{"formula": "YTaO4 (formanite, visible light)", "source": "measured", "reflectance [%]": 15}
{"formula": "PbCu4FeBiS6 (at 480 nm, miharaite, R1 of anisotropic section)", "source": "measured", "reflectance [%]": 30}